Experimental results

ZnSe (F-43m, zincblende, 300 K) | measured | formation enthalpy -163.2 kJ/mol
NbO2 (298 K) | measured | formation enthalpy -796.6 kJ/mol